compound, source, standard entropy [J/(mol K)]
UO2SO4(H2O)3 (298 K), measured, 263.6
CdF2 (298 K), measured, 77